| formula | refractive index, experimental |
|---|---|
| KTaO3 (cubic (m3m)) | 2.2 |
| CaF2 (Fm-3m, at 2357 nm, fluorite) | 1.4 |